Values from experiment

compound	unit cell (measured)
SmZn3 (powder, YZn3 type)	a = 6.725 Å, b = 4.489 Å, c = 10.199 Å